{"formula": "Ag2Te (Fm-3m, cubic high-temperature)", "source": "measured", "unit cell": "a = 6.57 Å"}
{"formula": "CaAlSiN3 (orthorhombic)", "source": "measured", "unit cell": "c = 5.053 Å"}
{"formula": "PbMnO2(OH) (quenselite)", "source": "measured", "unit cell": "a = 5.61 Å, b = 5.68 Å, c = 9.13 Å"}
{"formula": "GdCoB4 (298 K)", "source": "measured", "unit cell": "c = 3.462 Å"}
{"formula": "Mg3.75Fe1.25Si3Al2O10(OH)8 (clinochlore)", "source": "measured", "unit cell": "a = 5.3 Å, b = 9.3 Å, c = 14.3 Å"}
{"formula": "U3Bi4 (I-43d, Th3P4 type)", "source": "measured", "unit cell": "a = 9.36 Å"}
{"formula": "Ti0.75Re0.25 (Im-3m, bcc (βTi))", "source": "measured", "unit cell": "a = 3.199 Å"}
{"formula": "SrH2 (PbCl2 type)", "source": "measured", "unit cell": "b = 6.364 Å, c = 3.875 Å"}
{"formula": "CdBi4S7 (monoclinic)", "source": "measured", "unit cell": "a = 13.112 Å, b = 4.003 Å, c = 11.765 Å"}
{"formula": "CrNbN (Z-phase)", "source": "measured", "unit cell": "a = 3.037 Å, c = 7.391 Å"}
{"formula": "La2CoTiO6 (Pm-3m)", "source": "measured", "unit cell": "a = 3.922 Å"}
{"formula": "NiSi (orthorhombic)", "source": "measured", "unit cell": "a = 5.18 Å, b = 3.33 Å, c = 5.61 Å"}
{"formula": "Na3NbO4 (powder, form A, monoclinic)", "source": "measured", "unit cell": "a = 11.095 Å, b = 12.993 Å, c = 5.73 Å"}
{"formula": "Cu5V2O10", "source": "measured", "unit cell": "a = 8.393 Å, b = 6.052 Å, c = 16.156 Å"}
{"formula": "HgS (cinnabar)", "source": "measured", "unit cell": "a = 4.15 Å, c = 9.5 Å"}
{"formula": "Al2(UO2)3(PO4)2(OH)6(H2O)10 (phuralumite, monoclinic)", "source": "measured", "unit cell": "b = 20.79 Å"}
{"formula": "KAlSiO4 (P6322, kaliophilite, natural, 298 K)", "source": "measured", "unit cell": "a = 26.93 Å, c = 8.522 Å"}
{"formula": "BeB6 (P42/nnm, tetragonal)", "source": "measured", "unit cell": "a = 10.16 Å, c = 14.28 Å"}
{"formula": "Co(H2O)6SnCl6 (S6_1)", "source": "measured", "unit cell": "a = 10.62 Å, c = 10.91 Å"}
{"formula": "Na2Ce2Ba6(PO4)6FCl (P-3, kuannersuite-(Ce))", "source": "measured", "unit cell": "a = 9.91 Å, c = 7.403 Å"}
{"formula": "LiPN2 (I-42d, chalcopyrite)", "source": "measured", "unit cell": "a = 4.567 Å, c = 7.14 Å"}
{"formula": "U (β, tetragonal)", "source": "measured", "unit cell": "a = 10.759 Å, c = 5.656 Å"}
{"formula": "Al2Cu (I-4m2, θ')", "source": "measured", "unit cell": "a = 4.04 Å, c = 5.8 Å"}
{"formula": "Ba10(VO4)6Cl2 (P63/m, apatite)", "source": "measured", "unit cell": "a = 10.55 Å, c = 7.75 Å"}